| composition | diffusion prefactor D0 [cm²/s], lab-measured |
|---|---|
| Zn0.9949Cu0.0051 (for Zn, along c) | 0.031 |
| Si (amorphous, film, hydrogenated a-Si:H, deposited at 25 C, approximate, for H) | 100 |
| Ge (apparent diffusivity, dissociative mechanism, for Co) | 0.16 |
| Ti (beta, second of two exponential terms, for Mo, 1173 to 1923 K) | 20 |
| AgI (β, for I, 353 to 413 K) | 4.7e-10 |
| Ge (for Na, 933 to 1103 K) | 0.029 |
| SiC (4He, for He) | 1.38e-10 |
| Si (intrinsic diffusion conditions, for In) | 16.5 |
| Fe0.9703Mn0.0297 (polycrystal, for Fe, 1263 to 1573 K) | 0.058 |
| Ti (polycrystal, β, 99.74% pure, for Cr, 1273 to 1473 K) | 0.01 |
| PbS (n-type, excess Pb at least 1e18 cm-3, for Pb, 773 to 1073 K) | 2.6e-05 |
| W (self-diffusion, for W) | 42.8 |